[experimental] Re (P63/mmc, hcp, 298 to 2273 K): linear thermal expansion coefficient = 7.29 10⁻⁶/K
[experimental] Be17Ta2 (provisional recommended values, ±10%, 1200 K): linear thermal expansion coefficient = 17.1 10⁻⁶/K
[experimental] UO2 (ceramic, 291 to 1255 K): linear thermal expansion coefficient = 10.1 10⁻⁶/K
[experimental] LaCrO3 (below the 240-290 C phase transition, 298 to 513 K): linear thermal expansion coefficient = 6.7 10⁻⁶/K